Measured properties

La1.9Sr0.1CuO4 (underdoped, zero field) by measurement -> superconducting temperature 29 K
Y0.9Ru0.1C1.35 (A2C3 structure, cubic) by measurement -> superconducting temperature 11.2 K
Mo3Al2C (βMn type) by measurement -> superconducting temperature 10 K
U0.85Mo0.15 (Im-3m, polycrystal, γ-U (A2), splat-cooled) by measurement -> superconducting temperature 2.11 K